- KNa2AuO2: unit cell (experimental) a = 10.26 Å, b = 5.47 Å, c = 4 Å
- La2Be2O5: unit cell (experimental) a = 7.53 Å, b = 7.35 Å, c = 7.44 Å
- H (P63/mmc, β, hcp, solid H2, below -259.34 C): unit cell (experimental) a = 3.78 Å, c = 6.16 Å
- Cs3Co(NO2)6 (J2_1 or related structure): unit cell (experimental) a = 11.15 Å
- Na6YbSc(Si2O7)2 (P63, hexagonal): unit cell (experimental) a = 10.73 Å, c = 13.49 Å
- NiSO4(H2O)6 (P41212, tetragonal): unit cell (experimental) a = 6.8 Å, c = 18.3 Å
- Ti3.4Zr2.6Si3 (P-62m, silicide precipitate in titanium alloy): unit cell (experimental) a = 6.98 Å, c = 3.65 Å
- GdCoGa (TiNiSi type): unit cell (experimental) a = 7.15 Å, b = 4.43 Å, c = 6.98 Å